As measured, Zr (α, 293 K) is found to have a linear thermal expansion coefficient of 5.7 10⁻⁶/K.
As measured, KNO3 (II, tensor component alpha33, 93 to 293 K) is found to have a linear thermal expansion coefficient of 16 10⁻⁶/K.
Ni (298 to 373 K) was studied experimentally, and its linear thermal expansion coefficient equals 13.7 10⁻⁶/K.
LiYF4 (I41/a, in the basal plane) was studied experimentally, and its linear thermal expansion coefficient equals 14.31 10⁻⁶/K.
As measured, Mo (at 273 or 293 K) is found to have a linear thermal expansion coefficient of 5 10⁻⁶/K.
Si (473 K) was studied experimentally, and its linear thermal expansion coefficient equals 3.5 10⁻⁶/K.
As measured, BaZr0.9Y0.1O3 (perovskite, oxygen-deficient (O3-delta), dry Ar, 303 to 1273 K) is found to have a linear thermal expansion coefficient of 8.78 10⁻⁶/K.
As measured, Ni (293 to 573 K) is found to have a linear thermal expansion coefficient of 14.3 10⁻⁶/K.
As measured, LiNbO3 (along c, 298 K) is found to have a linear thermal expansion coefficient of 7.6 10⁻⁶/K.
As measured, Ag (273 to 1073 K) is found to have a linear thermal expansion coefficient of 22.06 10⁻⁶/K.
Ni (film, electrodeposited, Watts bath, 293 to 873 K) was studied experimentally, and its linear thermal expansion coefficient equals 16.8 10⁻⁶/K.
As measured, ZnTe (sphalerite, 283 K) is found to have a linear thermal expansion coefficient of 8.19 10⁻⁶/K.
Cu0.58Ni0.42 (273 to 773 K) was studied experimentally, and its linear thermal expansion coefficient equals 16.82 10⁻⁶/K.
Ta (Im-3m, bcc, 293 K) was studied experimentally, and its linear thermal expansion coefficient equals 6.48 10⁻⁶/K.
Mg2Si2O6 (clinoenstatite, along a, 293 to 973 K) was studied experimentally, and its linear thermal expansion coefficient equals 11.9 10⁻⁶/K.
Al (soft, 273 to 373 K) was studied experimentally, and its linear thermal expansion coefficient equals 23.8 10⁻⁶/K.
B4.3C (298 to 1073 K) was studied experimentally, and its linear thermal expansion coefficient equals 4.6 10⁻⁶/K.
ThO2 (ceramic, not stated whether mean up to T, 773 K) was studied experimentally, and its linear thermal expansion coefficient equals 8.4 10⁻⁶/K.
As measured, CsBr (Pm-3m, 300 K) is found to have a linear thermal expansion coefficient of 47.2 10⁻⁶/K.
As measured, Si3N4 (ceramic, α, mean up to the stated temperature) is found to have a linear thermal expansion coefficient of 3.7 10⁻⁶/K.
As measured, LaBr3 (P63/m, hexagonal, normal to the prismatic plane, in the basal plane) is found to have a linear thermal expansion coefficient of 28.12 10⁻⁶/K.
BaNdCo1.8Fe0.2O6 (double perovskite, oxygen-deficient (O6-delta), low-temperature range, 298 to 523 K) was studied experimentally, and its linear thermal expansion coefficient equals 18.8 10⁻⁶/K.
HfB2 (hexagonal) was studied experimentally, and its linear thermal expansion coefficient equals 5.7 10⁻⁶/K.
BN (hexagonal, along c) was studied experimentally, and its linear thermal expansion coefficient equals 40.5 10⁻⁶/K.
As measured, SrF2 (Fm-3m, fluorite, 293 K) is found to have a linear thermal expansion coefficient of 17.9 10⁻⁶/K.
BeO (ceramic, 99% BeO, 423 to 673 K) was studied experimentally, and its linear thermal expansion coefficient equals 8.1 10⁻⁶/K.
As measured, MgO (1773 K) is found to have a linear thermal expansion coefficient of 15.1 10⁻⁶/K.
As measured, Fe (99% Fe) is found to have a linear thermal expansion coefficient of 12 10⁻⁶/K.
As measured, SiB6 is found to have a linear thermal expansion coefficient of 6.66 10⁻⁶/K.
As measured, TaC (ceramic, mean up to the stated temperature) is found to have a linear thermal expansion coefficient of 6.7 10⁻⁶/K.
As measured, Cu (oxygen-free copper, 293 to 573 K) is found to have a linear thermal expansion coefficient of 17.7 10⁻⁶/K.
ZrC (ceramic, mean up to the stated temperature) was studied experimentally, and its linear thermal expansion coefficient equals 6.1 10⁻⁶/K.